{"formula": "FePO4(H2O)2 (Pbca, strengite, 298.15 K)", "source": "lab-measured", "formation enthalpy [kJ/mol]": -1889}
{"formula": "RuS2 (298 K)", "source": "lab-measured", "formation enthalpy [kJ/mol]": -217.97}
{"formula": "BeCl2(NH3)2 (298.15 K)", "source": "lab-measured", "formation enthalpy [kJ/mol]": -843.9}
{"formula": "UOCl2 (orthorhombic, 298 K)", "source": "lab-measured", "formation enthalpy [kJ/mol]": -1069.4}
{"formula": "CuSe (α, corrected for α-β transition enthalpy, uncertainty 10 kJ/mol, 298.15 K)", "source": "lab-measured", "formation enthalpy [kJ/mol]": -33.5}
{"formula": "P2O5 (293 K)", "source": "lab-measured", "formation enthalpy [kJ/mol]": -1530}
{"formula": "TlBr (298 K)", "source": "lab-measured", "formation enthalpy [kJ/mol]": -172}
{"formula": "HgS (metacinnabar, 298 K)", "source": "lab-measured", "formation enthalpy [kJ/mol]": -46.7}
{"formula": "InI3 (298 K)", "source": "lab-measured", "formation enthalpy [kJ/mol]": -249.1}
{"formula": "CeAl2 (298 K)", "source": "lab-measured", "formation enthalpy [kJ/mol]": -175.73}
{"formula": "FeSiO3 (298 K)", "source": "lab-measured", "formation enthalpy [kJ/mol]": -1155}
{"formula": "PbO2 (plattnerite, 298.15 K)", "source": "lab-measured", "formation enthalpy [kJ/mol]": -277.4}